Reported measurements

By experiment, one obtains for Ba0.99Eu0.01Sc2Si3O10 (powder, BaGd2Si3O10 type, 295 K) a unit cell of a = 5.274 Å, b = 11.926 Å, c = 6.592 Å.

Measurements on K7.2Lu3.6(SO4)9 (powder, monoclinic, unique axis c) yield a unit cell of a = 13.246 Å, b = 18.126 Å, c = 13.122 Å.